Experimental results

Task: give the experimental result for H2S2.
Answer: melting point -88 °C

Task: give the experimental result for PdTe (hexagonal).
Answer: melting point 745 °C

Task: give the experimental result for In4Cl7.
Answer: melting point 260 °C

Q: What melting point has been measured for CoAs (orthorhombic)?
A: 1180 °C.

Task: give the experimental result for Tl4GeSe4 (congruent).
Answer: melting point 377 °C

Q: What melting point has been measured for SrAl2Si2O8 (approximate)?
A: 1650 °C.

Q: What melting point has been measured for Nd2O3 (in He)?
A: 2272 °C.

Q: What melting point has been measured for Cs6Sn2Se4(PSe5)2 (triclinic, congruent)?
A: 456 °C.

Q: What melting point has been measured for CdIn2Se4?
A: 917 °C.

Task: give the experimental result for AgCl0.25Br0.75 (cubic).
Answer: melting point 412 °C

Q: What melting point has been measured for GeI2 (hexagonal)?
A: 428 °C.

Q: What melting point has been measured for CO (solid)?
A: -205.09 °C.

Q: What melting point has been measured for NaSn18SbTe20 (cubic)?
A: 801 °C.

Task: give the experimental result for Rb (bcc).
Answer: melting point 38.6 °C

Q: What melting point has been measured for PF4Cl?
A: -132 °C.

Q: What melting point has been measured for SrMoO4?
A: 1468 °C.